Measured properties

Measurements on Sr0.75Ba0.25Nb2O6 (at 633 nm, tungsten bronze, r13, unclamped) yield a Pockels coefficient of 60 pm/V. By experiment, one obtains for Sr0.6Ba0.4Nb2O6 (r13) a Pockels coefficient of 55 pm/V.